Task: give the experimental result for HgTe (F-43m, zincblende, 300 K).
Answer: Knoop hardness 21 kgf/mm²